Measured properties

| compound | electron mobility [m²/(V s)], experimental |
|---|---|
| Si (diamond cubic, maximum value, 300 K) | 0.143 |
| PbS (highest observed, 77 K) | 1.1 |
| Cd3As2 (6e+17 carriers per cm³, tetragonal, Hall, 12 K) | 8 |
| Ge (n-type, 300 K) | 0.39 |
| Bi0.95Sb0.05 (1.2e+18 carriers per cm³, 0.01 at% Te doped, single-ellipsoid tensor component mu33, along c, 80 K) | 8.03 |
| Hg0.8Cd0.2Te (n-type, high-mobility sample, 77 K) | 21.6 |
| HgTe0.6Se0.4 (F-43m, polycrystal, 7e+17 carriers per cm³, zincblende, Hall, 293 K) | 1.22 |
| Cu (298 K) | 0.003 |